- Al2O3(H2O)3 (hydrargillite (gibbsite), 298 K): standard entropy (experimental) 140.21 J/(mol K)
- Mo4O11: standard entropy (experimental) 290 J/(mol K)
- FeCO3 (R-3c, siderite, 298 K): standard entropy (experimental) 95.47 J/(mol K)
- Ba(BrO3)2(H2O) (C2/c, 298 K): standard entropy (experimental) 288 J/(mol K)
- Fe2O3 (298 K): standard entropy (experimental) 89.96 J/(mol K)
- Rb (298 K): standard entropy (experimental) 76 J/(mol K)
- CaCrO4 (298 K): standard entropy (experimental) 134 J/(mol K)
- P (red, 298.15 K): standard entropy (experimental) 22.81 J/(mol K)